Reported measurements

By experiment, one obtains for Ge (doping 1e16 cm-3, 300 K) a hole mobility of 1500 cm²/(V s).

Measurements on Si (relatively pure sample, 300 K) yield a hole mobility of 500 cm²/(V s).

By experiment, one obtains for HgTe (listed as (light) hole mobility, 298 K) a hole mobility of 350 cm²/(V s).

Measurements on GaAs (F-43m, zincblende, pure, 300 K) yield a hole mobility of 400 cm²/(V s).

By experiment, one obtains for Hg0.71Cd0.29Te (approximate, p-type wafers, 1 to 5e16 holes per cm3, 77 K) a hole mobility of 250 cm²/(V s).

Measurements on GaN (P63mc, film, wurtzite, p-type, Mg-doped, hole density in lower 10^17 cm-3 range, typical approximate value, Hall, 298 K) yield a hole mobility of 10 cm²/(V s).

By experiment, one obtains for Si (largest measured, nearly pure, 300 K) a hole mobility of 500 cm²/(V s).

Measurements on GaAs (doping 1e16 cm-3, 300 K) yield a hole mobility of 400 cm²/(V s).

Measurements on ZnO (film, 3.8e+19 carriers per cm³, Ga-N co-doped p-type, spray pyrolysis film, Hall) yield a hole mobility of 4.34 cm²/(V s).

By experiment, one obtains for PtSb2 (lightly doped, 300 K) a hole mobility of 1400 cm²/(V s).

Measurements on IrSb3 (Im-3, skutterudite, p-type, approximate value, 300 K) yield a hole mobility of 1200 cm²/(V s).

Measurements on InAs (300 K) yield a hole mobility of 480 cm²/(V s).

Measurements on Se (amorphous, trap-limited drift mobility, drift, 293 K) yield a hole mobility of 0.13 cm²/(V s).

Measurements on ZnO (film, 5.9e+18 carriers per cm³, B-N co-doped p-type, spray pyrolysis film, Hall) yield a hole mobility of 12.86 cm²/(V s).

Measurements on InP (F-43m, zincblende, low doping, about 1e15 cm-3, 298 K) yield a hole mobility of 150 cm²/(V s).

Measurements on BaTiO3 (298 K) yield a hole mobility of 0.15 cm²/(V s).

By experiment, one obtains for Ge (273 K) a hole mobility of 2100 cm²/(V s).

Measurements on GaSb (guide value, pure material, 300 K) yield a hole mobility of 1400 cm²/(V s).

Measurements on Cu2O (polycrystal, 4e+14 carriers per cm³, layer made by oxidising Cu sheet in air at 1000 C) yield a hole mobility of 90 cm²/(V s).

By experiment, one obtains for GaSb (polycrystal, 3.5e+13 carriers per cm³, p-type, Te-compensated, 77 K) a hole mobility of 48.15 cm²/(V s).

Measurements on Bi2Te3 yield a hole mobility of 150 cm²/(V s).

By experiment, one obtains for GaN (film, 5e+13 carriers per cm³, cubic, p-type, not intentionally doped, Hall, 298 K) a hole mobility of 350 cm²/(V s).

Measurements on Cd0.97Ag0.03Cr2Se4 (Fd-3m, spinel, p-type, Ag-doped, Hall, 300 K) yield a hole mobility of 39 cm²/(V s).

Measurements on CdSe (intrinsic, 300 K) yield a hole mobility of 10 cm²/(V s).